Reported measurements

compound	static permittivity (experimental)
Al2O3 (ceramic, 99.5% pure, 3.89 g/cm3, at 1 MHz)	9.9
Al2O3 (ceramic, corundum, at microwave frequency)	10